Pb7Sb8S19 has a 1.4 eV energy gap.

Li2CoSnS4 is known to have an energy gap of 2.42 eV.